Values from experiment

[experimental] Sr2SiO4 (α'-Sr2SiO4): unit cell = a = 7.066 Å, b = 5.662 Å, c = 9.733 Å
[experimental] Na2BeF4 (β (monoclinic)): unit cell = a = 5.5 Å, b = 6.75 Å, c = 9.3 Å
[experimental] Tm(PO3)3 (monoclinic C-form, Ic setting): unit cell = a = 11.278 Å, b = 20.01 Å, c = 10.077 Å
[experimental] VC0.8 (film): unit cell = a = 4.149 Å